UPtGa
Bandgap: 0 eV

PuPt2
Bandgap: 0 eV

Pt3Y7
Bandgap: 0 eV

PtS2
Bandgap: 0.95 eV